Reported measurements

Researchers measured SiC (6H) and found that its microindentation hardness is 3000 kgf/mm².
Researchers measured NbC0.50 (hexagonal, load 50 g) and found that its microindentation hardness is 2080 kgf/mm².
When VB2 (30 g load) is measured, the microindentation hardness is 2800 kgf/mm².
When Ti3N (film, ε, hexagonal, layer grown by nitriding titanium) is measured, the microindentation hardness is 1500 kgf/mm².
Researchers measured TiN0.97 (Fm-3m, B1, 50 g load) and found that its microindentation hardness is 1900 kgf/mm².
When VC0.82 (load 50 g) is measured, the microindentation hardness is 2290 kgf/mm².
Researchers measured TiSi (load 100 g) and found that its microindentation hardness is 1039 kgf/mm².
When As2Se3 (amorphous) is measured, the microindentation hardness is 128 kgf/mm².